Measured properties

By experiment, one obtains for Sr6.9Pb3.1(PO4)6F2 (P63/m, apatite) a unit cell of a = 9.81 Å, c = 7.32 Å. By experiment, one obtains for LiMgP (F-43m, MgAgAs type) a unit cell of a = 6 Å. By experiment, one obtains for MnO (fcc, 298 K) a unit cell of a = 4.45 Å. By experiment, one obtains for Ba3CaCuSi6O17 (B2mb setting) a unit cell of a = 14.4 Å, b = 16.08 Å, c = 7.09 Å. Measurements on CaTiO3 (orthorhombic perovskite, 298 K) yield a unit cell of a = 5.37 Å, b = 7.64 Å, c = 5.44 Å. By experiment, one obtains for CaO (powder, cubic, phase in biochar gasified at 700 C) a unit cell of a = 4.81 Å. Measurements on Ce2(SO4)3(H2O)9 (P63/m, hexagonal) yield a unit cell of c = 8.02 Å. Measurements on Ba7Co6BrO17 (P63/mmc, 14H) yield a unit cell of a = 5.66 Å, c = 33.57 Å. Measurements on K6HgSe4 (hexagonal) yield a unit cell of a = 10.36 Å, c = 7.88 Å. By experiment, one obtains for Ca10F2(PO4)6 (apatite) a unit cell of a = 9.36 Å, c = 6.88 Å. By experiment, one obtains for AlPO4(H2O)2 (metavariscite, monoclinic, axis setting with a shortest) a unit cell of b = 9.51 Å. By experiment, one obtains for SrAl12O19 (P63/mmc, magnetoplumbite) a unit cell of a = 5.57 Å, c = 21.99 Å.